Experimental results

NiFe2O4 (Fd-3m, spinel, 0 K) by measurement -> saturation moment per atom 0.3 μB
Y1.5Ca1.5Fe3.5Sn1.5O12 (Ia-3d, garnet, saturation moment per formula unit at 0 K, 0 K) by measurement -> saturation moment per atom 0.06 μB
Fe2C (ε) by measurement -> saturation moment per atom 1.1 μB
Ni0.6Cu0.4 by measurement -> saturation moment per atom 0.17 μB
Sn0.95Co0.05O2 (printed per dopant cation) by measurement -> saturation moment per atom 0.12 μB
Gd2Co14B (at 2 T, 4.2 K) by measurement -> saturation moment per atom 0.36 μB
Er0.4Pr1.6Co13Mn4 (R-3m, Th2Zn17 type, 4.2 K) by measurement -> saturation moment per atom 1.2 μB
EuO by measurement -> saturation moment per atom 3.5 μB
Pr0.65Sr0.15Ca0.2MnO3 (Pnma, polycrystal, orthorhombic perovskite, in fields up to 4 T, 4 K) by measurement -> saturation moment per atom 0.79 μB
Y3Fe4.70Si0.30O12 (Ia-3d, garnet, extrapolated to infinite field and 0 K, 0 K) by measurement -> saturation moment per atom 0.18 μB
Lu6Mn23 by measurement -> saturation moment per atom 0.32 μB
MgFe2O4 (Fd-3m, polycrystal, spinel, quenched from 1200 C) by measurement -> saturation moment per atom 0.31 μB
MnIn0.3Cr1.7S4 (Fd-3m, spinel, at 10 kOe, 4.2 K) by measurement -> saturation moment per atom 0.12 μB
MnNiSi0.3Ge0.7 (at 21.6 kOe, 4.2 K) by measurement -> saturation moment per atom 0.86 μB
GdN by measurement -> saturation moment per atom 3.5 μB
NdCo4B (P6/mmm, CeCo4B type, 4.2 K) by measurement -> saturation moment per atom 0.97 μB
Y2Co14B (295 K) by measurement -> saturation moment per atom 1.1 μB
ErFeNi4 by measurement -> saturation moment per atom 0.51 μB
Na2NiFeF7 (weberite type) by measurement -> saturation moment per atom 0.21 μB
Er3Fe5O12 (Ia-3d, garnet) by measurement -> saturation moment per atom 0.58 μB
Sr0.806La0.236Fe11.902O19 (P63/mmc, ceramic, M-type) by measurement -> saturation moment per atom 0.63 μB
ErMn2 (P63/mmc, C14) by measurement -> saturation moment per atom 2.6 μB
Zn0.98Mn0.02O by measurement -> saturation moment per atom 0.0016 μB
Pt3Fe (disordered, disordered by plastic deformation, 24.9 at.% Fe) by measurement -> saturation moment per atom 1 μB